| composition | exciton binding energy [meV], experimental |
|---|---|
| GaN (P63mc, wurtzite, exciton Rydberg) | 28 |
| TiO2 (P42/mnm, rutile, approximate, 1s exciton peak below main edge, 1.6 K) | 4 |
| LiH | 40 |
| ZnS (298 K) | 36 |
| Si (low temperature) | 14.3 |
| ZnP2 (monoclinic, E parallel c, hydrogenic series from n = 2 and 3, along c, 4.2 K) | 47 |
| TlCl (indirect exciton X6+ to R6-) | 29 |
| InP (F-43m, zincblende) | 5.12 |
| ZnS (P63mc, wurtzite) | 39 |
| ZnSe (A exciton, 1.6 K) | 19.9 |
| Mg0.36Zn0.64O (film, A exciton, independent of Mg content, 298 K) | 60.4 |
| CsSnI3 (orthorhombic perovskite) | 18 |
| Ge (free exciton) | 4.15 |
| GaN (F-43m, zincblende) | 25 |
| ZnAl2Se4 (C exciton (deeper valence band V3), E||c, 10 K) | 91.8 |
| GaP | 19 |